| composition | unit cell, measured |
|---|---|
| AuSn4 (D1_c) | a = 6.512 Å, b = 6.516 Å, c = 11.707 Å |
| Al2O3 (χ, contains trace water) | a = 5.56 Å, c = 13.44 Å |
| Pb5Sb4S11 (boulangerite) | a = 21.52 Å, b = 23.46 Å, c = 8.07 Å |
| Li3N (Li3N type, hP4) | a = 3.665 Å, c = 3.89 Å |
| PtSnS (orthorhombic) | b = 6.118 Å |
| TiO2 (TiO2-II (columbite)) | a = 4.52 Å, b = 5.5 Å, c = 4.94 Å |
| SrO (Fm-3m, rock salt, 298 K) | a = 5.14 Å |
| Al | a = 4.03 Å |
| La0.79Ca0.21MnO3 (polycrystal, pseudocubic monoclinic subcell, quenched from 1200 C, Mn valence 3.239) | a = 3.89 Å, b = 3.889 Å, c = 3.88 Å |
| Pb6As2O7Cl4 (ecdemite) | a = 10.8 Å, c = 25.62 Å |
| CuTe2Br (CuTe2Cl type) | a = 8.358 Å, b = 4.951 Å, c = 15.704 Å |
| Ca9.75Y0.5(PO4)7 (powder, whitlockite type, 298 K) | a = 10.43 Å, c = 37.386 Å |